As measured, Li1.45FePS3 (Fe(A) site, as in host, for Fe, 298 K) is found to have a quadrupole splitting of 1.55 mm/s.
Fe3O4 (magnetite, stoichiometric, 461 kOe sextet, for Fe, 298 K) was studied experimentally, and its quadrupole splitting equals 0.1 mm/s.
CuFe2S3 (cubanite, for Fe, 80 K) was studied experimentally, and its quadrupole splitting equals 1.02 mm/s.
CoFeF5(H2O)2 (Fe3+ site, for Fe, 80 K) was studied experimentally, and its quadrupole splitting equals 0.52 mm/s.
OsO2 (189Os 69.6 keV line, as eQVzz/4, asymmetry taken as zero, for Os) was studied experimentally, and its quadrupole splitting equals 1.99 mm/s.
As measured, Sn2ClF3 (for Sn, 80 K) is found to have a quadrupole splitting of 1.29 mm/s.
YBa2Cu2.95Fe0.05O7 (component D-3 (Cu2 site); slow-cooled in air from 1193 K, oxygen content 7-x, for Fe, 298 K) was studied experimentally, and its quadrupole splitting equals 0.52 mm/s.
As measured, Y2Fe14B (8j1 site, for Fe, 298 K) is found to have a quadrupole splitting of 0.12 mm/s.